Q: What heat capacity has been measured for NaOH (298 K)?
A: 14.3 cal/(mol K).

Q: What heat capacity has been measured for Al2O3 (R-3c, sapphire, 293 K)?
A: 18.63 cal/(mol K).

Q: What heat capacity has been measured for CaSO4 (anhydrite (insoluble), 298 K)?
A: 23.82 cal/(mol K).

Q: What heat capacity has been measured for AlCl3 (298 K)?
A: 21.781 cal/(mol K).

Q: What heat capacity has been measured for TaCl4?
A: 28.64 cal/(mol K).

Task: give the experimental result for Ta (273 K).
Answer: heat capacity 6.008 cal/(mol K)

Q: What heat capacity has been measured for Sm (rhombohedral)?
A: 6.95 cal/(mol K).

Q: What heat capacity has been measured for BeSO4 (273 to 373 K)?
A: 20.8 cal/(mol K).

Q: What heat capacity has been measured for Tb2O3 (298 K)?
A: 27.7 cal/(mol K).